Laboratory data

Task: give the experimental result for PbZr0.41Ti0.51Ni0.027Sb0.054O3 (ceramic, 0.5 wt% MnO2 added).
Answer: ferroelectric Curie temperature 281 °C